## P(CN)3 (for P-C)
Measured results
bond length: 1.79 Å

## Rb3C60 (Fm-3m, powder, fcc, closest carbon-metal distance, for Rb-C, 300 K)
Measured results
bond length: 3.33 Å

## Zn(H2O)6Zn3(Re6Se8(CN)6)2(H2O)18 (mean distance, for Re-C)
Measured results
bond length: 2.089 Å

## Pu5Ir3 (I4/mcm, W5Si3 type, for Ir-Ir)
Measured results
bond length: 2.81 Å